Values from experiment

As measured, BaZrSi3O9 (P-6c2, powder, benitoite structure, X-ray density) is found to have a density of 3.9 g/cm³.

Be2SiO4 (phenacite, theoretical density) was studied experimentally, and its density equals 3 g/cm³.

As measured, BaCO3 (Pnma, witherite) is found to have a density of 4.3 g/cm³.

As measured, Tm (P63/mmc, hcp, 298 K) is found to have a density of 9.3 g/cm³.

As measured, KBF4 (293 K) is found to have a density of 2.5 g/cm³.

As measured, RbLuO2 is found to have a density of 7.6 g/cm³.

As measured, B (P4122, β-tetragonal) is found to have a density of 2.4 g/cm³.

BaFeSi4O10 (gillespite) was studied experimentally, and its density equals 3.4 g/cm³.

CdO (cubic, brown or red crystals) was studied experimentally, and its density equals 8.2 g/cm³.

Sn (293 K) was studied experimentally, and its density equals 7.3 g/cm³.

As measured, (NH4)3PO4(H2O)3 (P21/c, monoclinic, directly measured density) is found to have a density of 1.4 g/cm³.

Mn2SiO4 (tephroite, natural mineral, specific gravity) was studied experimentally, and its density equals 4.1 g/cm³.

As measured, (H3O)2SO4 (C2/c, X-ray density, 83 K) is found to have a density of 1.8 g/cm³.

As measured, MnTiO3 is found to have a density of 4.5 g/cm³.

Y2O3 (Ia-3, cubic) was studied experimentally, and its density equals 5 g/cm³.

As measured, NaAlSi2O6 (jadeite) is found to have a density of 3.3 g/cm³.